{"formula": "ZnS (P63mc, wurtzite)", "source": "lab-measured", "density [g/cm³]": 4.102}